Values from experiment

Experiment gives Tl4SnSe4 (monoclinic, calculated from X-ray cell) a density of 7.56 g/cm³. Experiments find that KAl3(SO4)2(OH)6 (R-3m, alunite, specific gravity) has a density of 2.8 g/cm³. Experiments find that Al2O3 (corundum (sapphire)) has a density of 3.99 g/cm³. Experiment gives Al2O3 (R-3c, corundum, X-ray density from cell dimensions) a density of 3.98 g/cm³. Experiments find that Nd4(GeS4)3 (trigonal, calculated from X-ray cell) has a density of 4.606 g/cm³. Experiment gives Cu4Na2S3 (C2/m, Ag4K2S3 type, directly measured density) a density of 4.45 g/cm³. Experiment gives PbCrO4 a density of 6.02 g/cm³. Experiment gives NpAl2 a density of 8.189 g/cm³. Experiment gives SiC (α, whisker) a density of 3.22 g/cm³. Experiment gives C (Fd-3m, diamond, specific gravity of mineral) a density of 3.5 g/cm³. Experiments find that Fe3O4 (magnetite, specific gravity, rounded) has a density of 5.2 g/cm³. Experiment gives NiFe0.905Ga0.337Al0.758O4 (Fd-3m, spinel) a density of 5.23 g/cm³.